| compound | density [g/cm³], experimental |
|---|---|
| NaCaB5O9(H2O)5 (probertite, given as specific gravity) | 2.15 |